Experimental results

According to lab measurements, U (averaged experimental value referred to 0 K, 0 K) has a shear modulus of 82.77 GPa.
According to lab measurements, Al2SiO5 (andalusite, Reuss average from single-crystal constants) has a shear modulus of 97.7 GPa.
According to lab measurements, NaCl (Fm-3m, polycrystal, halite, polycrystalline average, 298 K) has a shear modulus of 15 GPa.
According to lab measurements, SiO2 (α-quartz, isotropic average, 298 K) has a shear modulus of 44.4 GPa.
According to lab measurements, Ce (γ, fcc, 298 K) has a shear modulus of 12 GPa.
According to lab measurements, BN (F-43m, polycrystal, cubic (c-BN), nanocrystalline) has a shear modulus of 407 GPa.
In the laboratory, Ag (Fm-3m, fcc) shows a shear modulus of 28 GPa.
According to lab measurements, Zn (hexagonal, torsion modulus about this axis, computed from single-crystal elastic constants, in the basal plane) has a shear modulus of 48.2 GPa.